Values from experiment

Task: give the experimental result for CaCO3 (Pnma, powder, aragonite, single typical value for filler powder).
Answer: refractive index 1.6

Task: give the experimental result for Y3Al5O12 (garnet).
Answer: refractive index 1.8

Task: give the experimental result for Na2B4O7(H2O)10 (at 486 nm, borax, least principal value).
Answer: refractive index 1.5

Q: What refractive index has been measured for Ca(VO)Si4O10(H2O)4 (Pnma, at 589 nm, cavansite, sample from India, least principal value)?
A: 1.5.